compound & method & microindentation hardness [kgf/mm²] \\
\hline
Ni (film, deposited at 329 °C, grain size 12.7 um, 298 K) & experiment & 104 \\